Measured properties

composition, source, superconducting temperature [K]
Ga (amorphous), measured, 8.5
AlSr2Ca3Cu4O11 (Al-1234), measured, 110
"Hg (solid, isotopic sample, average atomic mass 199.5 u)", measured, 4.185
YBa2Cu4O8 (Y124), measured, 81
"YBa2Cu4O8 (ceramic, 124 phase, resistive onset)", measured, 76.5
"YBa2Cu3O6.85 (film, highest value among laser-ablated films, deposition temperature probably below optimum)", measured, 87
"U (Cmcm, α, A20)", measured, 0.2
YBa1.6Sr0.4Cu3O7, measured, 81
Na2Rb0.5Cs0.5C60 (primitive cubic), measured, 8.4
"SmBa2Cu3O7 (orthorhombic 1-2-3, zero resistance)", measured, 88.3
"GdBa2Cu3O7 (ceramic, YBa2Cu3Oz type (123), nominal formula, oxygen content not determined)", measured, 87
"V3Ga (Pm-3n, A15, quenched from 1250 C, order parameter 0.95)", measured, 13.8